Values from experiment

KAlSi3O8 (microcline, slowest shear wave, along [010]) by measurement -> transverse speed of sound 2.14 km/s
PbMoO4 (along [100]) by measurement -> transverse speed of sound 1.96 km/s
Th (cubic, polarised along [1-10], along [110], 298 K) by measurement -> transverse speed of sound 1.06 km/s
Er0.9Pr0.1Ba2Cu3O6.9 (ceramic, 123, corrected for porosity, at 10 MHz, 80 K) by measurement -> transverse speed of sound 2.79 km/s